Measured properties

In the laboratory, TiN (Fm-3m, NaCl type, indentation) shows a hardness of 20.5 GPa.
In the laboratory, Cr0.71Zr0.29N (film, 298 K) shows a hardness of 35.1 GPa.